Table 7. Forbidden gap of some solids
Material	$E_g$ (eV)
LaRu2	0
Mo0.5Ru0.5	0
Nb0.6Ru0.4	0
ZrRuAs	0